Laboratory data

formula, source, density [g/cm³]
"PbBiO2Cl (Cmcm, perite)", measured, 8.16
"Mn3Al2Si3O12 (Ia-3d, spessartite, garnet, 95 mol% spessartite, 298 K)", measured, 4.195
Fe3C (cementite), measured, 7.662
"CaWO4 (scheelite, 298 K)", measured, 6.06
ThC, measured, 10.7
"ThTi2O6 (C2/c, α, from lattice constants)", measured, 6.462
SiO2 (low quartz (β-quartz in the source's naming)), measured, 2.65
Co, measured, 8.74
"K2CrO4 (orthorhombic, 291 K)", measured, 2.732
Ti50Be40Zr10 (amorphous), measured, 4.13
"C (P63/mmc, graphite)", measured, 2.3
"Fe3O4 (Fd-3m, polycrystal, magnetite, bulk density, synthetic)", measured, 5.2
Cr (whisker), measured, 7.2
"CaCl2(H2O)6 (trigonal, 298 K)", measured, 1.71
Ni0.728Fe0.312Si1.93 (ξ), measured, 4.96
"MnB (Pnma, FeB type, X-ray density)", measured, 6.37
"H4Ge4S10 (triclinic, calculated from X-ray cell, 173 K)", measured, 2.652
FeCl2(H2O)4, measured, 1.9
"In4(P2S6)3 (low-temperature monoclinic, calculated from X-ray cell)", measured, 3.237
"Hg2(NO3)2(H2O)2 (monoclinic, 277 K)", measured, 4.79
"UO2(OH)2 (Fmmm, powder, β, X-ray density)", measured, 5.71
"Fe2O3 (ignited in air at 1100 C, slight iron excess)", measured, 5.211
"AgMg (beta', 250 K)", measured, 6.05
"Ca4AlSi(SO4)F13(H2O)12 (Fd-3, chukhrovite, synthetic, measured density)", measured, 2.2